compound, source, core-level binding energy [eV]
"Bi (4d5/2, for Bi)", measured, 441
"Sb (4d3/2, for Sb)", measured, 33